Values from experiment

formula & method & density [g/cm³] \\
\hline
K2Ca2Cu(SO4)4(H2O)2 (Fmmm, leightonite) & experiment & 2.95 \\
HgTlAsS3 (christite, directly measured) & experiment & 6.2 \\
Pt (Fm-3m, fcc, calculated density, presumably from X-ray cell) & experiment & 21.447 \\
MgAl(SO4)2F(H2O)18 (wilcoxite) & experiment & 1.58 \\
NbTe2 (hexagonal, 298 K) & experiment & 7.6 \\
MgCu2 (200 K) & experiment & 5.7924 \\
NaCN (298 K) & experiment & 1.6 \\
Na1.89Ag0.11BP2O7(OH) (orthorhombic, calculated from X-ray cell) & experiment & 2.711 \\
Mg3SiO4F2 (Pnma, norbergite) & experiment & 3.186 \\
CaF2 (Eu-activated, 298 K) & experiment & 3.19 \\
KMn8O16 (C2/m, cryptomelane) & experiment & 4.398 \\
NaAl3(PO4)2(OH)4(H2O)2 (P41212, wardite, X-ray density) & experiment & 2.805 \\
MgCO3 (magnesite) & experiment & 3.037 \\
LaAlO3 (Th-doped, up to 2%) & experiment & 6.5 \\
Ge3N4 (P31c, α) & experiment & 5.25 \\
NaHCa2Al4(CO3)4(OH)10 (P4/nmm, tunisite, calculated from X-ray cell) & experiment & 2.48 \\
Pd (fcc) & experiment & 11.9 \\
W & experiment & 19.129 \\
InAs (300 K) & experiment & 5.68 \\
HfSiO4 (hafnon) & experiment & 6.97 \\
Fe0.5Mn0.5WO4 (wolframite, 298 K) & experiment & 7.37 \\
Cs (Im-3m, bcc, 293 K) & experiment & 1.9 \\
K2SnF6(H2O) (monoclinic) & experiment & 3.053 \\
Ba2Fe(CN)6(H2O)6 & experiment & 2.666 \\
NaO2 & experiment & 2.2 \\
K (293 K) & experiment & 0.85 \\
CsCdF3 (Pm-3m, perovskite (cubic), 298 K) & experiment & 5.639 \\
ZnSiF6(H2O)6 & experiment & 2.1 \\
Be (α, hexagonal, 293 K) & experiment & 1.848 \\
Ni3P & experiment & 7.833 \\
C (graphite, approximate average value, 277 K) & experiment & 2.3 \\
Ca(IO3)2(H2O) & experiment & 4.25 \\